Measured properties

LaFeAsO (internal field at As site in antiferromagnetic state, along c, for As) | experimental | hyperfine field 1.6 T
Fe2O3 (powder, ε, orthorhombic, Fe1 and Fe2 sites, for Fe, 298 K) | experimental | hyperfine field 44 T
Sr0.7Nd0.3Fe11.7Co0.3O19 (P63/mmc, powder, magnetoplumbite, 12k site, for Fe, 298 K) | experimental | hyperfine field 42 T
MnFe2O4 (polycrystal, larger-field, weaker of two overlapping sextets, for Fe, 293 K) | experimental | hyperfine field 47 T
K2FeO4 (below 3.6 K, for Fe) | experimental | hyperfine field 14 T
Fe2.988O4 (powder, magnetite, octahedral Fe2.5+ site, cation-deficient, for Fe, 573 K) | experimental | hyperfine field 37 T
Fe0.64Al0.16Si0.2 (powder, bcc disordered, mean of distribution, mechanically alloyed 36 h, nanocrystalline, for Fe) | experimental | hyperfine field 16 T
Y2Co14B (8j1 site, for Co, 4.2 K) | experimental | hyperfine field 12 T
Fe3O4 (powder, magnetite, sextet with isomer shift 0.36 mm/s, airborne particles, for Fe) | experimental | hyperfine field 49 T
Li0.36Zn0.2Ni0.08Fe2.36O4 (Fd-3m, spinel, octahedral B site, for Fe) | experimental | hyperfine field 41 T
NpCo2 (for Np, 4.2 K) | experimental | hyperfine field 90 T
Co (P63/mmc, hcp, dilute implanted Hg impurity in Co, second of two Hg fractions, for Hg) | experimental | hyperfine field 50 T
Fe (Im-3m, α, nanowires in alumina pores, stated same as bulk, for Fe) | experimental | hyperfine field 33 T
Fe5Ge3 (P63/mmc, β, B8_2, 2c site, for Fe, 84 K) | experimental | hyperfine field 24 T
Sr2Fe0.95Sc0.05ReO6 (Immm, powder, mean of magnetic component, for Fe, 298 K) | experimental | hyperfine field 38 T
Y2Co14B (16k1 site, for Co, 4.2 K) | experimental | hyperfine field 16 T
Al2O3 (0.14 at.% Fe3+ impurity, paramagnetic, slow-relaxing ±5/2 Kramers doublet, for Fe, 77 K) | experimental | hyperfine field 55 T
Gd2Fe14B (4g site, for Gd, 120 K) | experimental | hyperfine field 28 T
YbAs (Fm-3m, NaCl type, for Yb) | experimental | hyperfine field 87 T
Dy3Fe27.4Cr1.6 (average over Fe sites, for Fe, 4.2 K) | experimental | hyperfine field 28 T
Fe0.94Si0.06 (Fe with 2 Si nearest neighbours, mechanically polished surface, for Fe, 298 K) | experimental | hyperfine field 28 T
Sm3Fe24Cr5 (Fe site type 1, for Fe, 4.2 K) | experimental | hyperfine field 27 T
Er3Fe5O12 (garnet, octahedral B site, for Fe) | experimental | hyperfine field 55 T
Fe (dilute Co impurity in Fe host, for Co) | experimental | hyperfine field 29 T
GdCo4B (1b site, for Gd, 4.2 K) | experimental | hyperfine field 14 T
FePO4 (P3121, α, for Fe, 21 K) | experimental | hyperfine field 31 T
Ni (dilute 100Rh probe impurity in bulk Ni, for Rh) | experimental | hyperfine field 20 T
Tb2Co7B3 (Co 6i1 site, first of two signals, for Co, 4.2 K) | experimental | hyperfine field 7.8 T
FeGe2 (for Fe, 77 K) | experimental | hyperfine field 15 T
Fe (α, component in Fe-Si powder milled 2-4 days, for Fe, 300 K) | experimental | hyperfine field 32 T
La2CuO4 (Cu site, antiferromagnetically ordered state, for Cu) | experimental | hyperfine field 7.9 T
Fe1.5Ti0.5O3 (ilmenite-hematite, rhombohedral solid solution, for Fe, 298 K) | experimental | hyperfine field 44 T